Reported measurements

composition & method & heat of fusion [kcal/mol] \\
\hline
NaNO3 & experiment & 3.76 \\
AgCl & experiment & 3.15 \\